Measured properties

compound	bond length (measured) [Å]
Sr2UO5 (P21/c, monoclinic, shortest U-O bond, at U(2), for U-O)	1.986
RbI (for Rb-I)	3.66
BaRuO3 (rhombohedral, three longer Ru-O distances, for Ru-O)	2.02
Bi2Se3 (to outer Se(I) layer, for Bi-Se)	2.86
MgF2 (P42/mnm, rutile, two axial bonds of octahedron, for Mg-F)	1.979
Pt2Br6(NH3)4 (Immm, Pt-Br(2), for Pt-Br)	2.445
Zr(SO4)2(H2O)4 (eight-coordinate Zr, antiprism, for Zr-O)	2.18
CeP (six-coordinate structure, for Ce-P)	2.95
Po (Pm-3m, α, simple cubic, for Po-Po, 298 K)	3.352
Ba2TeO (average, coordination number 5, for Ba-Te)	3.59
CaMgSi2O6 (C2/c, diopside, mean of 6 bonds, M1 site, for Mg-O)	2.077
InLiTe2 (I-42d, chalcopyrite, for Li-Te)	2.73